BiFeWO6 exhibits a bandgap of 2.35 eV. UFe2Ge2 is a metal, with no bandgap. ZnFe2O4 is a semiconductor with a bandgap of about 1.9 eV. Fe2B has a bandgap of 0 eV. It is a metal. YbFe4Sb12 is a metal, with no bandgap. The bandgap of CaKFe4As4 is 0 eV, as it is metallic.